When CdBr2 (R-3m, CdCl2 type) is measured, the unit cell is c = 18.841 Å. Researchers measured Ni3In (P63/mmc, γ, D0_19) and found that its unit cell is a = 5.332 Å, c = 4.234 Å. Researchers measured Sn (α (grey), cubic) and found that its unit cell is a = 6.49 Å. When MgNb2O6 (ceramic, orthorhombic) is measured, the unit cell is a = 5.699 Å, b = 14.192 Å, c = 5.033 Å. Researchers measured Fe9S11 (smythite, pseudo-rhombohedral, hexagonal cell) and found that its unit cell is a = 3.47 Å, c = 34.4 Å. When UGeSe (tetragonal) is measured, the unit cell is a = 3.933 Å. Researchers measured NaZrS2 and found that its unit cell is a = 3.666 Å. When ZnS (F-43m, sphalerite, containing 0.16 wt% Fe) is measured, the unit cell is a = 5.423 Å. Researchers measured RbMnBr3 (P63/mmc, CsNiCl3 type) and found that its unit cell is a = 7.462 Å, c = 6.543 Å. Researchers measured MgNiZn (Cu2Mg type) and found that its unit cell is a = 6.96 Å. Researchers measured LuFeCuO4 (R-3m, (1,1)-type) and found that its unit cell is a = 3.469 Å. When BiTeBr (CdI2 type (C6)) is measured, the unit cell is c = 6.48 Å.